Measured properties

## Y2Co17
Lab-measured results
Curie temperature: 1167 K

## SrFe12O19 (magnetoplumbite (M-type))
Lab-measured results
Curie temperature: 733 K

## CuCr2Se3.8Br0.2
Lab-measured results
Curie temperature: 406 K

## MnSi (P213, film, B20, polycrystalline film on Si(100), MnSi1.7 parasitic phase present, approximate)
Lab-measured results
Curie temperature: 43 K

## Ca2FeOsO6 (double perovskite, ferrimagnetic, approximate)
Lab-measured results
Curie temperature: 320 K

## ThCu3Mn4O12 (Im-3, CaCu3Mn4O12 type, approximate)
Lab-measured results
Curie temperature: 450 K

## Ni0.799Fe0.170Mo0.031
Lab-measured results
Curie temperature: 673 K

## DyCo12B6 (R-3m)
Lab-measured results
Curie temperature: 145.8 K